compound	Schottky barrier for electrons (measured) [eV]
GaAs ((110) face, n-type, clean surface, with Be)	0.82
SiC (P63mc, (0001) face, 6H, n-type, with Cs)	0.57
Si (n-type, low doping, with PtSi)	0.87
NaCl (evaporated Ag contact, photoelectric threshold and Fowler analysis, with Ag)	4.3